Experimental results

In the laboratory, Mo2C (β, hexagonal) shows a unit cell of c = 4.74 Å.
In the laboratory, V48Fe12Ti20Cr20 (Im-3m, bcc, nominal composition, 1.3 wt% Laves phase present) shows a unit cell of a = 3 Å.
According to lab measurements, Ni5P4 (Ni5P4 type) has a unit cell of a = 6.8 Å.
According to lab measurements, Mg1.78Fe0.22Si2O6 (orthopyroxene) has a unit cell of a = 18.24 Å, b = 8.83 Å, c = 5.18 Å.
According to lab measurements, Nb3Fe2 (Fd-3m, Ti2Ni type) has a unit cell of a = 11.26 Å.
According to lab measurements, ZnGa2Se4 (defect chalcopyrite, structure type marked uncertain, 298 K) has a unit cell of a = 5.5 Å, c = 10.99 Å.
According to lab measurements, Ru0.497Rh0.503 (ε, annealed at 1700 °C) has a unit cell of a = 2.71 Å, c = 4.3 Å.
According to lab measurements, LaS (fcc) has a unit cell of a = 5.85 Å.